According to lab measurements, Ag has a vacancy formation energy of 1.13 eV.